Measured properties

- TiN (at 600 nm): refractive index (measured) 1.15
- SiO2 (at 589 nm, low quartz, mean refractive index over directions): refractive index (measured) 1.549
- Na2Cu(CO3)2(H2O)3 (P21/c, at 589 nm, chalconatronite, middle principal value): refractive index (measured) 1.53
- TiO2 (at 589.3 nm, in the basal plane): refractive index (measured) 2.613
- K3Na(SO4)2 (at 589 nm, aphthitalite, in the basal plane): refractive index (measured) 1.487
- Mo (at 200 nm, 298 K): refractive index (measured) 0.81
- K4Th(SO4)4(H2O)2 (greatest principal value): refractive index (measured) 1.557
- HfO2 (film, at 303.3 nm): refractive index (measured) 2.064